According to lab measurements, SiO (film, typical value across the near-infrared) has a refractive index of 1.85.
In the laboratory, CsNO3 (P31m, at 589 nm, trigonal, along c) shows a refractive index of 1.56.
In the laboratory, Ca3Fe2(SiO4)3 (Ia-3d, at 589 nm, andradite garnet) shows a refractive index of 1.88.
According to lab measurements, Sr2SiO4 (at 589 nm, least principal value) has a refractive index of 1.727.
In the laboratory, LiTbF4 (at 589 nm, middle principal value) shows a refractive index of 1.4735.
In the laboratory, BaCa4Si16O36(OH)2(H2O)10 (Cmcm, at 589 nm, macdonaldite, greatest principal value) shows a refractive index of 1.53.
In the laboratory, FeCr2O4 (at 671 nm, chromite) shows a refractive index of 2.1.
In the laboratory, HgS (P3121, at 598.5 nm, cinnabar, in the basal plane) shows a refractive index of 2.905.
In the laboratory, Lu2SiO5 (at 420 nm, Ce-doped) shows a refractive index of 1.82.
In the laboratory, CeO2 (mean index) shows a refractive index of 2.33.
In the laboratory, ZrO2 (at 760 nm) shows a refractive index of 2.14.
According to lab measurements, K3Li2Nb5O15 (at 675 nm, along c, 298 K) has a refractive index of 2.1529.
In the laboratory, Cs2Co(SO4)2(H2O)6 (at 656 nm, least principal value) shows a refractive index of 1.5032.
In the laboratory, LaNbO4 (fergusonite, middle principal value) shows a refractive index of 2.094.
In the laboratory, H6K3Al5(PO4)8(H2O)13 (at 589 nm, greatest principal value) shows a refractive index of 1.515.
According to lab measurements, NaCl (Fm-3m, at 9429 nm, halite, 291 K) has a refractive index of 1.4983.
According to lab measurements, (PbMg0.3333Nb0.6667O3)0.65(PbTiO3)0.35 (at 1550 nm, in the basal plane, 353 K) has a refractive index of 2.503.
In the laboratory, CaSiO3 (at 589 nm, wollastonite-2M, least principal value) shows a refractive index of 1.618.
According to lab measurements, Ca(UO2)2(AsO4)2(H2O) (at 589 nm, sample heated at 110 degrees, in the basal plane) has a refractive index of 1.637.
According to lab measurements, SiO2 (at 400 nm, quartz, relative to air, in the basal plane, 293 K) has a refractive index of 1.5577.
In the laboratory, ZnS (at 3000 nm) shows a refractive index of 2.2581.
According to lab measurements, CaMg(CO3)2 (dolomite, single value for birefringent mineral) has a refractive index of 1.62.
In the laboratory, BaF2 (at 800 nm) shows a refractive index of 1.47.
In the laboratory, SiO2 (at 589 nm, α-tridymite, least principal value) shows a refractive index of 1.478.
According to lab measurements, Al0.67Ga0.33As (at 1300 nm) has a refractive index of 3.06.
According to lab measurements, KGd(WO4)2 (at 1060 nm, from Sellmeier fit, least principal value) has a refractive index of 1.979.
In the laboratory, Ca3(AsO4)2(H2O)10 (at 589 nm, rauenthalite, greatest principal value) shows a refractive index of 1.57.
In the laboratory, K2Ce(NO3)5(H2O)2 (at 365 nm, least principal value) shows a refractive index of 1.534.
In the laboratory, Na2Ca8(SiO3)3Si2O7(OH)6(H2O)8 (at 589 nm, jennite, middle principal value) shows a refractive index of 1.564.
In the laboratory, AlO(OH) (Cmcm, at 589 nm, boehmite, middle principal value) shows a refractive index of 1.659.
According to lab measurements, InSb (long-wavelength limit, n infinity) has a refractive index of 3.96.
In the laboratory, Na0.2Ca0.8Al1.8Si2.2O8 (at 589 nm, plagioclase (bytownite), high-temperature, least principal value) shows a refractive index of 1.5671.